- YMnO3 (at 20 MHz, 298 K): static permittivity (measured) 20
- Pb(Mg0.2233Nb0.4467Ti0.33)O3 (at 1 kHz, along [001], 298 K): static permittivity (measured) 5500
- AlN (ceramic, at 8.5 GHz, hot-pressed, 823 K): static permittivity (measured) 8.48
- GaN: static permittivity (measured) 9.3